The accepted value for the band gap of NaSn0.5Fe0.5S2 is 1.5 eV. For KFeS2, the band gap is 0.35 eV.